[experimental] Si3N4 (amorphous, film): Young's modulus = 150 GPa